Reported measurements

By experiment, one obtains for Ag2SO4 (β, for Ag, 523 to 703 K) an activation energy of diffusion of 13.4 kcal/mol.

Measurements on NiAl2O4 (spinel, for Ni) yield an activation energy of diffusion of 55 kcal/mol.